Laboratory data

compound & method & superconducting temperature [K] \\
\hline
B0.03C0.51Mo0.47 & experiment & 12.5 \\